Experimental results

GaAs (avalanche, doping about 1e16 cm-3, 298 K) by measurement -> breakdown field 0.42 MV/cm
SiO2 (amorphous, fused quartz, representative value) by measurement -> breakdown field 0.3 MV/cm
SiO2 (amorphous, 300 K) by measurement -> breakdown field 8 MV/cm
Ta2O5 (film, anodic 2200 A film, evaporated Pd counterelectrode, onset of current increase) by measurement -> breakdown field 4.09 MV/cm
Ga2O3 (film, thermally oxidized layer) by measurement -> breakdown field 0.65 MV/cm
NaBr (at 1060 nm, optical breakdown, 30 ps Nd:YAG laser pulses) by measurement -> breakdown field 5.67 MV/cm
SiC (P63mc, 4H, lightly doped, 300 K) by measurement -> breakdown field 2.2 MV/cm
AlN (P63mc, ceramic, wurtzite) by measurement -> breakdown field 0.1 MV/cm
Al2O3 (ceramic, 99.9% pure alumina ceramic) by measurement -> breakdown field 0.134 MV/cm
Sc2O3 (amorphous, film, 23 nm solution-processed film annealed at 350 C) by measurement -> breakdown field 9 MV/cm
SiO2 (amorphous, film, approximate dielectric strength) by measurement -> breakdown field 10 MV/cm
BeO (ceramic, substrate ceramic) by measurement -> breakdown field 0.12 MV/cm
BeO (ceramic, dielectric strength, 99% pure) by measurement -> breakdown field 0.14 MV/cm
Al2O3 (ceramic, 99% alumina, density 3.7 g/cm3) by measurement -> breakdown field 0.17 MV/cm
Si (critical field in power devices) by measurement -> breakdown field 0.2 MV/cm
Si (avalanche critical field) by measurement -> breakdown field 0.3 MV/cm
Al2O3 (ceramic, 99% purity, 60 Hz AC) by measurement -> breakdown field 0.11 MV/cm
KBr (approximate value, 298 K) by measurement -> breakdown field 0.8 MV/cm
SiC (4H, 300 K) by measurement -> breakdown field 2.2 MV/cm
ZrO2 (film, anodic oxide film) by measurement -> breakdown field 4 MV/cm
Si3N4 (amorphous, film, LPCVD at 700-850 C) by measurement -> breakdown field 10 MV/cm
Si (Fd-3m, diamond) by measurement -> breakdown field 0.23 MV/cm
Gd2O3 (film, at 5 mA/cm2, grown at low temperature (100 C) on n-GaN, polycrystalline) by measurement -> breakdown field 3 MV/cm
SiO2 (amorphous, film, oxygen-implanted surface oxide, annealed at 900 C) by measurement -> breakdown field 8.5 MV/cm
La2Be2O5 (at 1060 nm, Nd-doped; optical breakdown, 30 ps Nd:YAG laser pulses) by measurement -> breakdown field 15.6 MV/cm
GaN by measurement -> breakdown field 2.8 MV/cm
Ge3N4 (amorphous, film, grown thermally in hydrazine) by measurement -> breakdown field 5.6 MV/cm
SiO2 (amorphous, film, plasma anodic oxide) by measurement -> breakdown field 10 MV/cm
ZrO2 (film, ALD film about 41 nm thick on 4H-SiC trench MOS capacitor) by measurement -> breakdown field 3.76 MV/cm
SiC (P63mc, 4H) by measurement -> breakdown field 2 MV/cm
SiC by measurement -> breakdown field 4 MV/cm
Ta2O5 (film, approximate value) by measurement -> breakdown field 3 MV/cm